[lab-measured] La0.5Ca0.75Zr0.25Ti0.5O3 (ceramic, microwave frequency): static permittivity = 26
[lab-measured] Al2O3 (R-3c, ruby, ruby, lightly Cr-doped, along c, 298 K): static permittivity = 11.3
[lab-measured] C (Fd-3m, diamond, CVD diamond): static permittivity = 5.7
[lab-measured] S (at 1 kHz, along c, 298 K): static permittivity = 4.45
[lab-measured] InP (77 K): static permittivity = 12.2
[lab-measured] BeO (hexagonal, at 1 MHz): static permittivity = 7.66
[lab-measured] Be3Al2Si6O18 (beryl, at radio frequency, in the basal plane): static permittivity = 6.59
[lab-measured] Bi4Ti2.98V0.02O12 (ceramic, bismuth layer-structured, m=3, 298 K): static permittivity = 138
[lab-measured] CdBr2 (at 0.5 MHz, 293 K): static permittivity = 8.6
[lab-measured] Pb(Zn0.33333Nb0.66667)0.955Ti0.045O3 (along c, 298 K): static permittivity = 5200
[lab-measured] Al2O3 (ceramic, alumina, at 10 GHz): static permittivity = 9.7
[lab-measured] GaN (P63mc, wurtzite, 300 K): static permittivity = 10.4
[lab-measured] SrLaAlO4: static permittivity = 17
[lab-measured] SiC (P63mc, α, hexagonal, polytype uncertain): static permittivity = 10.2
[lab-measured] Ba4.5Gd9Ti18O54 (ceramic, microwave frequency): static permittivity = 76
[lab-measured] Nd2BaCuO5 (ceramic, microwave frequency): static permittivity = 17.6